Values from experiment

[measured] Ba4PrMn3O12 (R-3m, 12R): unit cell = a = 5.794 Å, c = 28.572 Å
[measured] AlAsO4 (orthorhombic, precipitate crystallized by heating to about 850 C, unstable): unit cell = a = 10.9 Å, b = 8.96 Å, c = 8.22 Å
[measured] Pb4In9S17 (orthorhombic): unit cell = a = 22.78 Å, b = 3.834 Å, c = 15.213 Å
[measured] CoAs2O6 (P-31m, PbSb2O6 type): unit cell = a = 4.78 Å, c = 4.5 Å
[measured] Nb2O5: unit cell = a = 20.381 Å, c = 19.368 Å
[measured] Sr2Pb8(PO4)6F2 (P63/m, apatite): unit cell = a = 9.868 Å, c = 7.362 Å
[measured] Rb (bcc): unit cell = a = 5.59 Å
[measured] Cs3Re3Cl12: unit cell = a = 14.087 Å, b = 14.05 Å, c = 10.667 Å
[measured] (CsBr)3(H3O)(HBr2) (P63/m): unit cell = a = 10.65 Å, c = 7.08 Å
[measured] Co2Cr0.6Fe0.4Al (Fm-3m, powder, L21, 298 K): unit cell = a = 5.737 Å
[measured] Ti (P63/mmc, α (hcp)): unit cell = a = 2.95 Å, c = 4.65 Å
[measured] RbAlGe3O8 (I4/m, powder, hollandite): unit cell = a = 9.78 Å, c = 2.86 Å
[measured] K3Rh(NO2)6 (cubic): unit cell = a = 10.63 Å
[measured] Cd2Sb6S11 (orthorhombic): unit cell = a = 3.917 Å, b = 9.599 Å, c = 12.497 Å
[measured] GaPt3 (I4/mcm, γ1', SiU3 type): unit cell = a = 5.492 Å, c = 7.81 Å
[measured] K(VO)V(HPO4)3(H2O)2 (P2_1/n setting): unit cell = a = 6.399 Å, b = 10.275 Å, c = 17.81 Å
[measured] K2Zr2O5 (β): unit cell = a = 5.85 Å, b = 10.79 Å, c = 8.76 Å
[measured] GeSe2(PbTe)2 (α, triclinic): unit cell = a = 6.2 Å, b = 3.807 Å, c = 3.645 Å
[measured] Na6PuO6 (hexagonal): unit cell = a = 5.76 Å, c = 15.9 Å
[measured] LaCrO3 (perovskite, cubic or pseudocubic perovskite cell; oxygen content given as 3-x): unit cell = a = 3.88 Å
[measured] Fe4N (γ', 293 K): unit cell = a = 3.797 Å
[measured] HgBa2Ca2Cu3O8 (Hg-1223): unit cell = a = 3.848 Å, c = 15.778 Å
[measured] YFe2O4 (R-3m, (1,1)-type): unit cell = c = 24.79 Å
[measured] Ti2AlN (film, monocrystalline (001) film on MgO(111)): unit cell = c = 13.6 Å